Researchers measured CaO (lime, cubic) and found that its unit cell is a = 4.799 Å. Researchers measured KDyP4O12 (β) and found that its unit cell is a = 7.84 Å, b = 12.28 Å, c = 10.62 Å. Researchers measured W2N (fcc metal lattice, 298 K) and found that its unit cell is a = 4.126 Å. Researchers measured Cr2Zr (hexagonal) and found that its unit cell is a = 5.127 Å. Researchers measured Po (cubic) and found that its unit cell is a = 3.35 Å. Researchers measured CaNi5 (P6/mmm, CaCu5 type) and found that its unit cell is c = 3.941 Å. Researchers measured FePb3Sn4Sb2S14 (cylindrite, Q component full unit cell of misfit layer structure) and found that its unit cell is c = 75.53 Å. When Nb2PdS5 (polycrystal, 298 K) is measured, the unit cell is a = 12.134 Å, b = 3.277 Å, c = 15.023 Å. Researchers measured K2Sb(PO4)O2 (orthorhombic) and found that its unit cell is a = 9.429 Å, b = 5.891 Å, c = 11.03 Å. When BiSbO4 (β-Sb2O4 type (monoclinic), axes may be relabelled to match related structures) is measured, the unit cell is a = 11.8 Å, b = 4.88 Å, c = 5.46 Å. When Cs2FeBr5(H2O) (298 K) is measured, the unit cell is a = 14.7 Å, b = 10.7 Å, c = 7.6 Å. When Pb6As5Sb3S18 (bernarlottiite, triclinic) is measured, the unit cell is a = 23.704 Å, b = 8.386 Å, c = 23.501 Å. When BaTi5O11 (monoclinic) is measured, the unit cell is a = 7.67 Å, b = 14.02 Å, c = 7.52 Å. When Ba2Co2Fe28O46 (X-type hexaferrite) is measured, the unit cell is a = 5.889 Å. Researchers measured Mn23C6 (cubic) and found that its unit cell is a = 10.598 Å. When K2CuFe(CN)6 (tetragonal) is measured, the unit cell is a = 9.85 Å, c = 10.5 Å. Researchers measured CsInSnSe4 (orthorhombic) and found that its unit cell is c = 12.766 Å. When PrB6 (Pm-3m, CaB6 type (D21)) is measured, the unit cell is a = 4.13 Å. When TiV2O5 (V3O5 type) is measured, the unit cell is a = 10.08 Å, b = 5.07 Å, c = 9.95 Å. When Ni3Pb2S2 (rhombohedral (shandite)) is measured, the unit cell is a = 5.591 Å. When EuTiO3 (perovskite, cubic or pseudocubic cell) is measured, the unit cell is a = 3.897 Å. When CsVScF6 (Fd-3m, RbNiCrF6 type) is measured, the unit cell is a = 10.627 Å. Researchers measured (Y0.96Tb0.04)2O3 (film, cubic, approximate, [111]-oriented film on quartz) and found that its unit cell is a = 10.664 Å. Researchers measured Sm2(WO4)3 (monoclinic) and found that its unit cell is a = 11.42 Å, b = 11.47 Å, c = 7.68 Å. Researchers measured CdY (Pm-3m, CsCl type, 298 K) and found that its unit cell is a = 3.719 Å. Researchers measured Cr2Er8S14 (monoclinic, Bb setting) and found that its unit cell is a = 12.4 Å, b = 42.8 Å, c = 3.75 Å. When Pr1.11Fe4B4 (298 K) is measured, the unit cell is a = 7.154 Å. Researchers measured CuAlGeSe4 (tetragonal) and found that its unit cell is a = 5.575 Å, c = 10.682 Å. When CaFCl (P4/nmm, PbFCl type) is measured, the unit cell is a = 3.894 Å, c = 6.818 Å. When Sm (α, rhombohedral, hexagonal cell, 298 K) is measured, the unit cell is a = 3.621 Å, c = 26.25 Å. Researchers measured Er4PbSi5O17 (monoclinic) and found that its unit cell is a = 5.534 Å, b = 10.58 Å, c = 6.96 Å. When BaSnO3 (Pm-3m, cubic perovskite) is measured, the unit cell is a = 4.112 Å.